| formula | monoclinic angle β [°], lab-measured |
|---|---|
| Cr2P4O13 | 106 |
| Li4SiO4 (ceramic, biphasic sample with nominal 50 mol% Li2TiO3) | 99 |
| CsGdP2O7 | 104 |
| RhAs2 (arsenopyrite, 298 K) | 115 |
| ThTi2O6 (α) | 115 |
| (NH4)2Mg(SO4)2(H2O)6 (boussingaultite) | 107 |
| Na4Ge2Se6(H2O)16 (monoclinic) | 93 |
| TiO2 (powder, TiO2(B)) | 107 |
| Rb9O2 | 105 |
| K4.05Cs1.95Dy4(SO4)9(H2O)2 | 96 |
| NpBr4 (monoclinic) | 94 |
| NiWO4 (powder, wolframite) | 90 |
| Cu3(MoO4)2(OH)2 (lindgrenite) | 98 |
| Rb7Fe4Te8 | 117 |
| Hg5CrO6 (wattersite) | 98 |
| WO2 (monoclinic, MoO2 type) | 119 |